Measured properties

Researchers measured Pr3Cl(SiS4)2 and found that its unit cell is a = 15.559 Å, b = 7.642 Å, c = 10.932 Å.
Researchers measured Ho5Ir4Si10 (P4/mbm, Sc5Co4Si10 type) and found that its unit cell is a = 12.558 Å, c = 4.218 Å.